formula & method & resistivity [μΩ cm] \\
\hline
K (DC) & experiment & 6.15 \\